Laboratory data

In the laboratory, Co2Ta shows a melting point of 1604 °C.
According to lab measurements, SnBi4Te7 (trigonal, incongruent) has a melting point of 615 °C.
In the laboratory, Ta2O5 (in N2 at reduced pressure) shows a melting point of 1895 °C.
In the laboratory, Sb (gray) shows a melting point of 630.63 °C.
According to lab measurements, Ga2PbGeSe6 (congruent) has a melting point of 720 °C.
According to lab measurements, Fe (ingot iron, approximate) has a melting point of 1540 °C.
According to lab measurements, KCu2(CN)3 has a melting point of 327 °C.
According to lab measurements, NdB6 has a melting point of 2538 °C.
In the laboratory, CsGaCl4 shows a melting point of 420 °C.
In the laboratory, Sr shows a melting point of 775 °C.
According to lab measurements, AmI3 (orthorhombic, approximate) has a melting point of 950 °C.
According to lab measurements, K2Si2O5 has a melting point of 1040 °C.
According to lab measurements, Gd6Fe23 (incongruent) has a melting point of 1280 °C.
According to lab measurements, Al2O3 has a melting point of 2053 °C.
In the laboratory, Nd2B5 (incongruent) shows a melting point of 2000 °C.
In the laboratory, Ni3Al (Pm-3m, L1_2) shows a melting point of 1395 °C.
In the laboratory, GeSnSb4Te8 (orthorhombic, congruent) shows a melting point of 677 °C.
In the laboratory, H2SeO4 (anhydrous) shows a melting point of 57 °C.
According to lab measurements, Tl has a melting point of 300 °C.
According to lab measurements, P (α-white (cubic)) has a melting point of 44.1 °C.
According to lab measurements, FeO has a melting point of 1378 °C.
In the laboratory, Al shows a melting point of 660.1 °C.
According to lab measurements, Mn5Si3 (congruent) has a melting point of 1285 °C.
According to lab measurements, NH4SCN (approximate) has a melting point of 149 °C.
According to lab measurements, W has a melting point of 3406 °C.
In the laboratory, Cu6Sn5 (NiAs type, incongruent) shows a melting point of 415 °C.
In the laboratory, SrO (in air) shows a melting point of 2599 °C.
In the laboratory, Sm(BrO3)3(H2O)9 (hexagonal) shows a melting point of 75 °C.
In the laboratory, Be (hexagonal) shows a melting point of 1283 °C.
In the laboratory, CsCaCl3 shows a melting point of 910 °C.
According to lab measurements, S (S18) has a melting point of 128 °C.
According to lab measurements, CuCN has a melting point of 475 °C.